Measured properties

Q: What formation enthalpy has been measured for GaSb (298 K)?
A: -44 kJ/mol.

Task: give the experimental result for NpCl4 (tetragonal, 298 K).
Answer: formation enthalpy -992 kJ/mol

Q: What formation enthalpy has been measured for AgCl (Fm-3m, cerargyrite, 298 K)?
A: -127 kJ/mol.

Q: What formation enthalpy has been measured for Cu2O (298 K)?
A: -168 kJ/mol.

Task: give the experimental result for UO2 (Fm-3m, uraninite, 298.15 K).
Answer: formation enthalpy -1080 kJ/mol

Q: What formation enthalpy has been measured for Co9S8?
A: -746 kJ/mol.

Q: What formation enthalpy has been measured for Cs2U4O12 (α, 298.15 K)?
A: -5570 kJ/mol.

Q: What formation enthalpy has been measured for Al2O3 (hexagonal, 298.15 K)?
A: -1680 kJ/mol.

Q: What formation enthalpy has been measured for Ba(IO3)2 (monoclinic)?
A: -1050 kJ/mol.

Task: give the experimental result for UO2SO4(H2O)3.5 (298.15 K).
Answer: formation enthalpy -2900 kJ/mol

Task: give the experimental result for TeCl4 (monoclinic).
Answer: formation enthalpy -324 kJ/mol

Task: give the experimental result for MoC (298.15 K).
Answer: formation enthalpy -28 kJ/mol

Q: What formation enthalpy has been measured for Fe(OH)2 (precipitated)?
A: -574 kJ/mol.

Q: What formation enthalpy has been measured for Tb(NO3)3(H2O)6 (monoclinic)?
A: -3040 kJ/mol.

Q: What formation enthalpy has been measured for LaCl3 (298.15 K)?
A: -1070 kJ/mol.

Task: give the experimental result for CdI2 (hexagonal).
Answer: formation enthalpy -206 kJ/mol